[experimental] FeSi2 (Cmce, film, β, epitaxial on Si(111), reactive deposition epitaxy, Y point, photoreflectance, 77 K): smallest direct gap = 0.92 eV
[experimental] CdO (295 K): smallest direct gap = 2.35 eV